Reported measurements

According to lab measurements, Al2O3 (R-3c, α-Al2O3, 298 K) has a volume thermal expansion coefficient of 15.7 10⁻⁶/K. According to lab measurements, Al (solid at the melting point) has a volume thermal expansion coefficient of 99 10⁻⁶/K. In the laboratory, Tl (α, hexagonal, 293 K) shows a volume thermal expansion coefficient of 90 10⁻⁶/K. In the laboratory, Ba (three times linear coefficient) shows a volume thermal expansion coefficient of 54 10⁻⁶/K. In the laboratory, Fe (three times the linear value) shows a volume thermal expansion coefficient of 36 10⁻⁶/K. According to lab measurements, SiO2 (P42/mnm, stishovite, mean over range, 300 to 1800 K) has a volume thermal expansion coefficient of 22 10⁻⁶/K. According to lab measurements, Mg1.8Fe0.2SiO4 (olivine, 300 K) has a volume thermal expansion coefficient of 26.6 10⁻⁶/K. In the laboratory, Al shows a volume thermal expansion coefficient of 69 10⁻⁶/K. According to lab measurements, LiBr (Fm-3m, rock salt, 295 K) has a volume thermal expansion coefficient of 139.8 10⁻⁶/K. According to lab measurements, AlI3 (90 to 195 K) has a volume thermal expansion coefficient of 190 10⁻⁶/K. According to lab measurements, K (bcc) has a volume thermal expansion coefficient of 250 10⁻⁶/K. In the laboratory, KTaO3 (cubic perovskite, 1000 K) shows a volume thermal expansion coefficient of 27 10⁻⁶/K.